Laboratory data

Au2.89Ag0.29Hg1.99 (P63/mmc, weishanite) was studied experimentally, and its unit cell equals a = 2.926 Å, c = 4.818 Å.
CrPt (P4/mmm, L1_0) was studied experimentally, and its unit cell equals a = 3.82 Å, c = 3.81 Å.
LiFe5O8 (P4332, α, inverse spinel, heated in air at 850 C) was studied experimentally, and its unit cell equals a = 8.338 Å.
UAl3 (Pm-3m, AuCu3 type, vapor-phase reaction product, 298 K) was studied experimentally, and its unit cell equals a = 4.265 Å.
As measured, Bi4Ti3O12 (monoclinic) is found to have a unit cell of a = 5.45 Å, b = 5.41 Å.
H2SO4 was studied experimentally, and its unit cell equals a = 8.54 Å, b = 4.7 Å, c = 8.14 Å.
As measured, Tb3InS6 (Sm3InS6 type) is found to have a unit cell of a = 16.84 Å, b = 13.84 Å, c = 4.014 Å.
As measured, TbRh2Ge2 (I4/mmm, CeAl2Ga2 type) is found to have a unit cell of a = 4.118 Å, c = 10.28 Å.
As measured, Cu2ZnSnSe4 (I-42m, stannite) is found to have a unit cell of a = 5.684 Å, c = 11.353 Å.
InSe (γ-3R, undoped, melt-grown) was studied experimentally, and its unit cell equals c = 25 Å.
As measured, Fe2.9Ge2 (P63/mmc, powder, B8_2 (Ni2In type)) is found to have a unit cell of a = 3.992 Å, c = 5.002 Å.
As measured, LiCuGaF6 (P42/mnm, rutile) is found to have a unit cell of a = 4.616 Å, c = 3.055 Å.
As measured, Be (P63/mmc, hcp, 298 K) is found to have a unit cell of a = 2.27 Å, c = 3.59 Å.
Rh2CoSn (tetragonal, 293 K) was studied experimentally, and its unit cell equals a = 4.114 Å, c = 6.906 Å.
FeOOH (akaganeite) was studied experimentally, and its unit cell equals a = 10.48 Å, c = 3.023 Å.
Cs0.601Mg2.398Li0.602Si4O10F2 (hectorite, Cs-saturated) was studied experimentally, and its unit cell equals a = 5.24 Å, b = 9.094 Å, c = 10.797 Å.
As measured, SrI2(H2O)6 (J1_3 type) is found to have a unit cell of a = 8.53 Å, c = 4.3 Å.
As measured, CsGeCl3 (Pm-3m, cubic, 448 K) is found to have a unit cell of a = 5.475 Å.
As measured, Pb4MnSb6S14 (monoclinic) is found to have a unit cell of a = 4.022 Å, b = 19.178 Å, c = 15.837 Å.
As measured, Sr10(P0.95Mn0.05O4)6F2 (P63/m, apatite) is found to have a unit cell of a = 9.722 Å, c = 7.289 Å.
As measured, Al3CON (trigonal) is found to have a unit cell of a = 5.454 Å, c = 14.94 Å.
As measured, CoP3 (Im-3, skutterudite, 298 K) is found to have a unit cell of a = 7.702 Å.
As measured, Ca2Cu6P5 (I4/mmm) is found to have a unit cell of a = 4.015 Å, c = 24.657 Å.
As measured, BaGa0.6Fe11.4O19 (ceramic, M-type hexaferrite, sintered with 3 wt% Bi2O3 aid, 298 K) is found to have a unit cell of a = 5.887 Å, c = 23.208 Å.